Experimental results

| composition | unit cell, lab-measured |
|---|---|
| Yb (P63/mmc, hcp (α), 296 K) | a = 3.88 Å, c = 6.386 Å |
| PbHfS3 (orthorhombic) | b = 3.739 Å |
| FePd3 (Pm-3m, powder, AuCu3 type, partially ordered, 12% Pd on Fe sites, 296 K) | a = 3.854 Å |
| NH4MnPO4(H2O) (orthorhombic) | a = 5.741 Å, b = 4.912 Å, c = 8.824 Å |
| TbNi5Ge3 (YNi5Si3 type) | a = 19.068 Å, b = 3.871 Å, c = 6.79 Å |
| La0.5Ca0.45K0.05MnO3 (powder, orthorhombic perovskite, Pbnm, 298 K) | a = 5.44 Å, b = 5.418 Å, c = 7.641 Å |
| Ca4GdO(BO3)3 (powder) | a = 8.078 Å, b = 15.98 Å, c = 3.55 Å |
| WS2 (2H) | a = 3.154 Å |